{"formula": "MgZn2 (298 K)", "source": "measured", "formation enthalpy [kcal/mol]": -7.8}
{"formula": "Na2O (291 K)", "source": "measured", "formation enthalpy [kcal/mol]": -99.45}
{"formula": "Na2SiO3(H2O)5 (298 K)", "source": "measured", "formation enthalpy [kcal/mol]": -732.35}
{"formula": "Al(NO3)3(H2O)9 (298 K)", "source": "measured", "formation enthalpy [kcal/mol]": -897.34}
{"formula": "AlN (298 K)", "source": "measured", "formation enthalpy [kcal/mol]": -76.1}
{"formula": "Fe0.947O (298.15 K)", "source": "measured", "formation enthalpy [kcal/mol]": -63.7}
{"formula": "Co(OH)3 (hexagonal, 298 K)", "source": "measured", "formation enthalpy [kcal/mol]": -176.6}
{"formula": "Se (amorphous, glassy, relative to hexagonal Se, 298 K)", "source": "measured", "formation enthalpy [kcal/mol]": 1.2}
{"formula": "(ClF2O)2SiF6 (from dissociation heat and gas formation enthalpies, 298 K)", "source": "measured", "formation enthalpy [kcal/mol]": -495.7}
{"formula": "TiO2", "source": "measured", "formation enthalpy [kcal/mol]": -220.6}
{"formula": "MoOCl4", "source": "measured", "formation enthalpy [kcal/mol]": -153.43}
{"formula": "K2S2O7", "source": "measured", "formation enthalpy [kcal/mol]": -475.4}
{"formula": "KBr (Fm-3m, NaCl type, 298 K)", "source": "measured", "formation enthalpy [kcal/mol]": -94.1}
{"formula": "XeF4 (solid, 298 K)", "source": "measured", "formation enthalpy [kcal/mol]": -60}
{"formula": "CaCl2", "source": "measured", "formation enthalpy [kcal/mol]": -190}
{"formula": "P (relative to solid P4)", "source": "measured", "formation enthalpy [kcal/mol]": -4.2}